Consider magnesium telluride (MgTe), which has a band gap of 3.5 eV. For dimagnesium silicide, $E_g$ = 0.78 eV.